Reported measurements

BaFeF5 (tetragonal) by measurement -> unit cell a = 14.92 Å, c = 7.61 Å
PbAl2(CO3)2(OH)4(H2O) (dundasite) by measurement -> unit cell b = 16.37 Å
RbH2PO4 (I-42d, H2_2) by measurement -> unit cell a = 7.608 Å, c = 7.298 Å
InP (300 K) by measurement -> unit cell a = 5.87 Å
Na0.79WO3 (powder, Na content inferred from lattice constant calibration curve) by measurement -> unit cell a = 3.849 Å
Zr0.7916Gd0.2084O1.8958 (Fm-3m, fluorite) by measurement -> unit cell a = 5.155 Å
BaTiO3 (orthorhombic perovskite, 263 K) by measurement -> unit cell a = 5.682 Å, b = 5.669 Å, c = 3.99 Å
Ba8.01Ga15.88Zn0.009Sn30.11 (I-43m, type-VIII clathrate, 300 K) by measurement -> unit cell a = 11.593 Å